Reported measurements

- AlFeF5(H2O)2 (powder, Curie-Weiss fit 3-300 K, for Fe): effective paramagnetic moment (measured) 5.2 μB
- CoO (for Co): effective paramagnetic moment (measured) 4.9 μB